compound, source, Néel temperature [K]
LaMnO3 (A-type order), lab-measured, 145
LaFeAsO, lab-measured, 134
Cr0.951Fe0.049, lab-measured, 245
VSe (approximate), lab-measured, 400